## SiO2 (amorphous, fiber)
Lab-measured results
linear thermal expansion coefficient: 0.5 10⁻⁶/K

## BeO (mean value)
Lab-measured results
linear thermal expansion coefficient: 9 10⁻⁶/K

## LaNbO4 (C2/c, monoclinic fergusonite-type, average below the monoclinic-tetragonal transition)
Lab-measured results
linear thermal expansion coefficient: 17.3 10⁻⁶/K

## Al2TiO5 (ceramic)
Lab-measured results
linear thermal expansion coefficient: 2 10⁻⁶/K